| Compound | $E_g$ (eV) |
|---|---|
| Ag2SrGeS4 | 1.73 |
| CsCuS6 | 2.2 |